| composition | standard entropy [J/(mol K)], measured |
|---|---|
| PCl5 | 167 |
| PdS2 (298 K) | 79 |
| CaTiSiO5 (titanite, 298.15 K) | 129.29 |
| MgAl2O4 (298.15 K) | 88.7 |